Be (293 K) by measurement -> volume thermal expansion coefficient 34 10⁻⁶/K